Experimental results

By experiment, one obtains for ZnS (at 589 nm, wurtzite, greatest principal value) a refractive index of 2.4. By experiment, one obtains for CaS2O6(H2O)4 (at 486 nm, in the basal plane) a refractive index of 1.6.